| Material | Band-gap energy (eV) |
|---|---|
| ScBr3 | 3.5 |
| Te2Br | 0.6 |